Reported measurements

| compound | unit cell, lab-measured |
|---|---|
| Ta2N (hexagonal L'3) | a = 3.048 Å, c = 4.917 Å |